## As2O3 (claudetite II, high-pressure modification, first-order, to β-As2O3 (P2_1), He medium)
Measured results
transition pressure: 11 GPa

## MgSiO3 (P21/c, low-clinoenstatite P21/c, to C2/c high-density clinopyroxene, on increasing pressure, approximate, large hysteresis, 298 K)
Measured results
transition pressure: 8 GPa